As measured, ZnGa2O4 (Fd-3m, spinel) is found to have a unit cell of a = 8.335 Å. As measured, Mg7SiB2N8 (rhombohedral) is found to have a unit cell of a = 3.438 Å, c = 31.107 Å. As measured, TbRh3B2 (ErIr3B2 type) is found to have a unit cell of a = 5.39 Å, b = 9.335 Å, c = 3.1 Å. MnS (P63mc, wurtzite, 298 K) was studied experimentally, and its unit cell equals a = 3.985 Å, c = 6.45 Å. As measured, BaMg6Ti6O19 (P63/mmc, powder, magnetoplumbite) is found to have a unit cell of a = 5.937 Å, c = 23.379 Å. Sr2BiNdO6 (ordered perovskite-type, monoclinic) was studied experimentally, and its unit cell equals a = 5.948 Å, b = 6.101 Å, c = 8.49 Å. As measured, LiCrMnO4 (spinel) is found to have a unit cell of a = 8.19 Å. Cs2LiGaF6 (R-3m, 12L elpasolite, Cs2NaCrF6 type, metastable high-pressure form) was studied experimentally, and its unit cell equals a = 6.203 Å, c = 29.26 Å. Bi2Sr2Ca2Cu3O10 (film, Bi-2223, Pb-doped, c-axis film on MgO, annealed 2 h at 860 C) was studied experimentally, and its unit cell equals c = 36.8 Å. As measured, Ta1.15S2 (R3m, 3R, composition approximate) is found to have a unit cell of a = 3.31 Å, c = 18.2 Å. NiFe2O4 (Fd-3m, polycrystal, spinel, 298 K) was studied experimentally, and its unit cell equals a = 8.348 Å. As measured, KAlSi2O6 (high-temperature leucite, a and c equal at this temperature, 1023 K) is found to have a unit cell of a = 13.45 Å. As measured, Ge (cubic (FCC lattice)) is found to have a unit cell of a = 5.657 Å. MgO (Fm-3m, periclase, rock salt type) was studied experimentally, and its unit cell equals a = 4.2 Å. MgSnO3 (R-3, ilmenite) was studied experimentally, and its unit cell equals a = 5.25 Å, c = 14.09 Å. As measured, LiFePO4F (triclinic) is found to have a unit cell of a = 5.155 Å. As measured, Fe0.48Al0.52 (powder, disordered bcc, nanocrystalline, ball-milled, 4 nm grains) is found to have a unit cell of a = 2.918 Å. Lu3Al5O12 (Ia-3d, garnet) was studied experimentally, and its unit cell equals a = 11.906 Å. As measured, Li0.52Zn0.2Ti0.2V0.02Fe2.06O4 (ceramic, spinel) is found to have a unit cell of a = 8.356 Å. Rb3Ti2Br9 (P63/mmc) was studied experimentally, and its unit cell equals a = 7.42 Å, c = 18.45 Å. PbTe (Fm-3m, rock salt, 300 K) was studied experimentally, and its unit cell equals a = 6.443 Å. As measured, FePS (arsenopyrite type, 298 K) is found to have a unit cell of c = 5.637 Å. Ti0.45Cr0.55N (Fm-3m, film, NaCl type, vacuum-arc coating, 1.5 kV bias, 6.1 GPa compressive residual stress) was studied experimentally, and its unit cell equals a = 4.224 Å. As measured, Mg51Zn20 (body-centred orthorhombic) is found to have a unit cell of a = 14.083 Å, b = 14.486 Å, c = 14.025 Å. Ga0.40In0.6As0.85P0.15 (lattice-matched to InP) was studied experimentally, and its unit cell equals a = 5.869 Å. CoSe2 (cP12) was studied experimentally, and its unit cell equals a = 5.86 Å. As measured, CaMgSiO4 (olivine, Pbnm setting, 298 K) is found to have a unit cell of a = 4.827 Å, b = 11.084 Å, c = 6.376 Å. Cu0.5Al2.5S4 (Fd-3m, spinel) was studied experimentally, and its unit cell equals a = 9.856 Å. Gd2CuO4 was studied experimentally, and its unit cell equals a = 3.89 Å, c = 11.85 Å. BeRbPO4 (high-temperature form, tridymite-like) was studied experimentally, and its unit cell equals a = 8.636 Å, b = 5.012 Å, c = 8.587 Å. PdF2 (P42/mnm, rutile type) was studied experimentally, and its unit cell equals a = 4.94 Å, c = 3.36 Å. SnTe (Fm-3m, NaCl type) was studied experimentally, and its unit cell equals a = 6.314 Å.